## GaP (donor, P site, for S)
Measured results
defect level below the conduction band: 104 meV

## SiC (R3m, 15R, donor, for N)
Measured results
defect level below the conduction band: 40 meV